{"formula": "RbI (Fm-3m, rock salt)", "source": "lab-measured", "zone-centre LO phonon [cm⁻¹]": 104}